Laboratory data

- CdIn2S4 (spinel, indirect gap, optical absorption, 298 K): pressure slope of the gap (measured) 71 meV/GPa
- InP (1.5e+16 carriers per cm³, direct gap, n-type, linear coefficient of quadratic fit, photoluminescence, 298 K): pressure slope of the gap (measured) 87.5 meV/GPa
- PbSe: pressure slope of the gap (measured) -80 meV/GPa
- CdSe (F-43m, zincblende): pressure slope of the gap (measured) 58 meV/GPa
- GaN (P63mc, wurtzite, direct gap): pressure slope of the gap (measured) 40 meV/GPa
- ZnSe (F-43m, zinc-blende, direct gap, linear coefficient of quadratic fit, optical absorption, 298 K): pressure slope of the gap (measured) 71.7 meV/GPa
- Ge (conduction minimum at L): pressure slope of the gap (measured) 50 meV/GPa
- Al0.92Ga0.08As (indirect gap, photoluminescence): pressure slope of the gap (measured) -15.3 meV/GPa
- ZnSe (direct gap): pressure slope of the gap (measured) 66 meV/GPa
- ZnO: pressure slope of the gap (measured) 23.5 meV/GPa
- ZnTe (direct): pressure slope of the gap (measured) 83 meV/GPa
- GaSe (P-6m2, ε, indirect gap, optical absorption, 300 K): pressure slope of the gap (measured) -115 meV/GPa